As measured, TiNbAlC (lattice part, 1300 K) is found to have a thermal conductivity of 4 W/(m K).
Ir (bulk, 311 K) was studied experimentally, and its thermal conductivity equals 147 W/(m K).
CaCO3 (R-3c, calcite, along a, 250 K) was studied experimentally, and its thermal conductivity equals 5.1 W/(m K).
As measured, Ni0.78Cr0.22 (approximate value, 573 K) is found to have a thermal conductivity of 17 W/(m K).